Measured properties

Q: What formation enthalpy has been measured for Sb2O3 (298 K)?
A: -699 kJ/mol.

Task: give the experimental result for Co(IO3)2(H2O)2 (298 K).
Answer: formation enthalpy -1080 kJ/mol

Task: give the experimental result for CuSO4(H2O)5.
Answer: formation enthalpy -2280 kJ/mol

Task: give the experimental result for Ag2O (298.15 K).
Answer: formation enthalpy -31 kJ/mol

Q: What formation enthalpy has been measured for AuF3 (298.15 K)?
A: -368 kJ/mol.

Q: What formation enthalpy has been measured for MgCe (298 K)?
A: -16 kJ/mol.

Task: give the experimental result for FeSi2.
Answer: formation enthalpy -81 kJ/mol

Q: What formation enthalpy has been measured for FeS2 (Pa-3, pyrite, 298.15 K)?
A: -172 kJ/mol.

Q: What formation enthalpy has been measured for BaZrO3 (cubic, 298 K)?
A: -1770 kJ/mol.

Task: give the experimental result for BaCl2.
Answer: formation enthalpy -858 kJ/mol

Q: What formation enthalpy has been measured for CoCl2 (298 K)?
A: -312 kJ/mol.

Q: What formation enthalpy has been measured for Na2S (298 K)?
A: -372 kJ/mol.